composition & method & Curie temperature [°C] \\
\hline
Fe0.942Si0.058 (nominal 3% Si by weight, grain-oriented) & experiment & 740 \\
Fe0.513Co0.487 (approximate; 50% Co, taken as wt%) & experiment & 980 \\
MnSb & experiment & 330 \\
MgGa0.9Fe1.1O4 (Fd-3m, polycrystal, spinel, slowly cooled) & experiment & -30 \\
Fe7S8 (4C pyrrhotite, monoclinic, natural pyrrhotite in schist, slightly iron-poor) & experiment & 325 \\
MgFe2O4 (spinel, 0.16 Mg on A sites) & experiment & 372 \\
(NiO)0.176(ZnO)0.323(Fe2O3)0.501 (ceramic, high-density sintered) & experiment & 125 \\
MnGaGe (tetragonal Mn2Sb-type, stoichiometric) & experiment & 185 \\
Ni0.26Cu0.16Zn0.58O(Fe2O3)0.985 (Fd-3m, ceramic, spinel) & experiment & 150 \\
BaNi0.5Zn0.5Fe17O27 (W-type hexaferrite) & experiment & 450 \\
Ba0.75Ca0.25Fe11.2Zn0.4Ti0.4O19 (powder) & experiment & 324 \\
MnFe1.75Cr0.25O4 (spinel) & experiment & 247 \\